Reported measurements

[measured] AlSb (strain-free): zone-centre LO phonon = 341 cm⁻¹
[measured] CdTe (cubic, 298 K): zone-centre LO phonon = 169 cm⁻¹
[measured] SrO (Fm-3m, rocksalt): zone-centre LO phonon = 480 cm⁻¹
[measured] CaF2: zone-centre LO phonon = 468 cm⁻¹
[measured] CdS (P63mc, wurtzite, A1): zone-centre LO phonon = 306 cm⁻¹
[measured] ZnO (P63mc, wurtzite, A1): zone-centre LO phonon = 584 cm⁻¹
[measured] CdS (P63mc, wurtzite): zone-centre LO phonon = 319 cm⁻¹
[measured] SrO (Fm-3m, film, NaCl type): zone-centre LO phonon = 473 cm⁻¹
[measured] ZnS (cubic): zone-centre LO phonon = 349 cm⁻¹
[measured] KI (Fm-3m, rock-salt, from assignment of second-order Raman spectra): zone-centre LO phonon = 139 cm⁻¹
[measured] InAs (300 K): zone-centre LO phonon = 239 cm⁻¹
[measured] FeO (Fm-3m, cubic, Fe1-xO, 298 K): zone-centre LO phonon = 526.6 cm⁻¹
[measured] SrF2: zone-centre LO phonon = 375 cm⁻¹
[measured] GaN (P63mc, film, wurtzite, E1, 1 um layer on sapphire, 298 K): zone-centre LO phonon = 742 cm⁻¹
[measured] ZnO (A1, approximate, 0.2-0.8 at.% Mn-implanted, annealed at 700 °C): zone-centre LO phonon = 575 cm⁻¹
[measured] CdS (P63mc, wurtzite, A1, along c, 298 K): zone-centre LO phonon = 305 cm⁻¹